Measured properties

formula & method & ferroelectric Curie temperature [K] \\
\hline
BiFeO3 (R3c, rhombohedral R3c perovskite) & experiment & 1143 \\
CuO (C2/c, spin-spiral induced, upper limit of ferroelectric phase (212-230 K)) & experiment & 230 \\
LiCu2O2 (magnetically induced, polarisation along c appears below lower magnetic transition) & experiment & 23 \\
SrGaF5 (SrAlF5 type) & experiment & 605 \\
K2SeO4 & experiment & 93 \\
BaTiO3 (perovskite, cubic-tetragonal transition) & experiment & 393 \\
K0.95Li0.05Ta0.50Nb0.50O3 (heating run, unpoled) & experiment & 371 \\
Sr2KNb5O15 (tetragonal tungsten bronze) & experiment & 437 \\